Laboratory data

- Mg1.8Fe0.2SiO4 (Pnma, olivine, adiabatic, anhydrous): bulk modulus (measured) 129 GPa
- Ce: bulk modulus (measured) 22 GPa
- CsI (from single-crystal elastic constants, 80 K): bulk modulus (measured) 14 GPa
- Al2O3 (trigonal, Reuss value from single-crystal elastic constants, 600 K): bulk modulus (measured) 247 GPa
- Be: bulk modulus (measured) 116 GPa
- La: bulk modulus (measured) 23 GPa
- Al2O3 (ceramic, nominal 99.9% Al2O3, typical value, 298 K): bulk modulus (measured) 228 GPa
- Zn (P63/mmc, polycrystal, hcp): bulk modulus (measured) 68 GPa
- BN (cubic (c-BN)): bulk modulus (measured) 400 GPa
- Mg2SiO4 (adiabatic, 300 K): bulk modulus (measured) 129 GPa
- Eu: bulk modulus (measured) 8.3 GPa
- Ge38Sb8I8 (clathrate, isothermal, Murnaghan fit): bulk modulus (measured) 65 GPa
- H2O (ice VIII, extrapolated to zero pressure, same equation of state taken for ice VII and VIII, 100 K): bulk modulus (measured) 24 GPa
- CuGeO3: bulk modulus (measured) 40 GPa
- Ti (polycrystal, 298 K): bulk modulus (measured) 105 GPa
- La (298 K): bulk modulus (measured) 27 GPa
- Ag0.9164In0.0836 (298 K): bulk modulus (measured) 98 GPa
- Mg2Si2O6 (Pbca, orthoenstatite, fit to data above 4 GPa): bulk modulus (measured) 123 GPa
- ThSe (8-coordinate, high-pressure phase): bulk modulus (measured) 149 GPa
- Pd77.5Ag6Si16.5 (amorphous, using estimated density, 298 K): bulk modulus (measured) 164 GPa
- Fe2SiO4 (fayalite (olivine), adiabatic): bulk modulus (measured) 138 GPa
- Ba: bulk modulus (measured) 10 GPa
- Fe0.7Ni0.3 (298 K): bulk modulus (measured) 109 GPa
- Nb (bcc): bulk modulus (measured) 168 GPa